Values from experiment

In the laboratory, SiO2 (amorphous, glass) shows a shear modulus of 31 GPa.
In the laboratory, K (low reliability, 90 K) shows a shear modulus of 1.3 GPa.
In the laboratory, NaBr (polycrystal, cubic, 293 K) shows a shear modulus of 11 GPa.
According to lab measurements, RbI (polycrystal, 298 K) has a shear modulus of 4.9 GPa.